[experimental] Al2O3 (polycrystal, α, fibre, >99 wt% pure, at 9.375 GHz): static permittivity = 9
[experimental] SrZr0.965Ti0.035O3 (ceramic, at 5 GHz, 293 K): static permittivity = 32.7
[experimental] AlN (P63mc, film, wurtzite): static permittivity = 8.65
[experimental] La4SmCrTi3O15 (ceramic, microwave frequency): static permittivity = 34.5
[experimental] LiTaO3 (used for 4.2 GHz, along c): static permittivity = 43
[experimental] Cu2O (293 K): static permittivity = 7.5
[experimental] BeO (ceramic, 98% BeO, microwave): static permittivity = 6.3
[experimental] Mg3B2O6 (ceramic, at 16 GHz): static permittivity = 7.2
[experimental] GaN (α): static permittivity = 9.5
[experimental] CdS (wurtzite, clamped, in the basal plane): static permittivity = 9.02
[experimental] Sm2O3 (ceramic, at 1 kHz, sintered): static permittivity = 21.5
[experimental] La4Ti9O24 (ceramic, at 8.0 GHz): static permittivity = 37